Laboratory data

In the laboratory, Tb2Ru2O7 (Fd-3m, pyrochlore) shows a Néel temperature of 110 K.
According to lab measurements, Nd0.5Sr0.5MnO3 (Imma, approximate, coincides with charge ordering, ferromagnetic above) has a Néel temperature of 150 K.
In the laboratory, RbNiBr3 (TN1, upper of two successive magnetic transitions) shows a Néel temperature of 24 K.
In the laboratory, FeO (wüstite, bulk) shows a Néel temperature of 200 K.
According to lab measurements, GdCo2Si2 has a Néel temperature of 43 K.
In the laboratory, Dy (approximate; paramagnetic to helical antiferromagnet, zero field) shows a Néel temperature of 180 K.
In the laboratory, Nd3Ga5O12 shows a Néel temperature of 0.52 K.
According to lab measurements, CoCO3 (canted, weak ferromagnet) has a Néel temperature of 18 K.